Q: What activation energy of diffusion has been measured for Nb0.10U0.90 (polycrystal, for U, 1223 to 1323 K)?
A: 147.4 kJ/mol.

Q: What activation energy of diffusion has been measured for Fe0.946Cr0.054 (polycrystal, α, paramagnetic, for Fe)?
A: 250 kJ/mol.

Task: give the experimental result for Fe0.75Ni0.25 (polycrystal, for Fe, 1323 to 1603 K).
Answer: activation energy of diffusion 330.8 kJ/mol

Q: What activation energy of diffusion has been measured for Ag (for Ne, 1073 to 1213 K)?
A: 249.1 kJ/mol.

Task: give the experimental result for Fe (Im-3m, α (bcc), for Cr).
Answer: activation energy of diffusion 240 kJ/mol

Q: What activation energy of diffusion has been measured for Al (chemical diffusion, 0-0.002 at.% Na, for Na, 823 to 923 K)?
A: 134 kJ/mol.

Q: What activation energy of diffusion has been measured for Au (for Ag, 1004 to 1323 K)?
A: 169 kJ/mol.

Task: give the experimental result for Nb (Im-3m, bcc, for N).
Answer: activation energy of diffusion 146 kJ/mol

Task: give the experimental result for Al2O3 (corundum, for O).
Answer: activation energy of diffusion 635 kJ/mol

Q: What activation energy of diffusion has been measured for Ca2MgSi2O7 (åkermanite, in N2, for Fe, along c, 1373 to 1573 K)?
A: 230 kJ/mol.

Q: What activation energy of diffusion has been measured for NaCl (for Rb, 870 to 1020 K)?
A: 192 kJ/mol.

Task: give the experimental result for Nb (for Zr, 1172 to 2273 K).
Answer: activation energy of diffusion 376.8 kJ/mol

Q: What activation energy of diffusion has been measured for Nb (for O, 303 to 1773 K)?
A: 107 kJ/mol.

Q: What activation energy of diffusion has been measured for Ca9NaMg(PO4)7 (merrillite, 3He, natural meteoritic sample, proton-bombarded, for He)?
A: 136 kJ/mol.

Q: What activation energy of diffusion has been measured for Cd (for Cd, in the basal plane)?
A: 80 kJ/mol.

Q: What activation energy of diffusion has been measured for Ti (Im-3m, β, listed as inter-diffusion, for V, 1175 to 1816 K)?
A: 134.8 kJ/mol.

Q: What activation energy of diffusion has been measured for Fe (for Mn, 1073 to 1173 K)?
A: 219.8 kJ/mol.

Task: give the experimental result for MgAl2O4 (volume diffusion, extrinsic, for Cr).
Answer: activation energy of diffusion 337 kJ/mol

Task: give the experimental result for Ag (for Cu, 973 to 1223 K).
Answer: activation energy of diffusion 193 kJ/mol

Q: What activation energy of diffusion has been measured for Cd (hcp, for Cd)?
A: 76.2 kJ/mol.

Task: give the experimental result for Fe0.95Mn0.05 (for Fe, 1263 to 1513 K).
Answer: activation energy of diffusion 255 kJ/mol

Task: give the experimental result for Cu (for Ni).
Answer: activation energy of diffusion 230 kJ/mol

Task: give the experimental result for Ag (for Sb, 1053 to 1223 K).
Answer: activation energy of diffusion 163.58 kJ/mol

Q: What activation energy of diffusion has been measured for Fe (polycrystal, α, paramagnetic, for Fe)?
A: 253.3 kJ/mol.